Laboratory data

Hg3Se2Br2 (orthorhombic) | measured | unit cell c = 8.78 Å